{"formula": "MgO ((100) face, indentation edge parallel to <100>, 298 K)", "source": "experimental", "microindentation hardness [kgf/mm²]": 775}
{"formula": "TaN0.58 (50 g load)", "source": "experimental", "microindentation hardness [kgf/mm²]": 1220}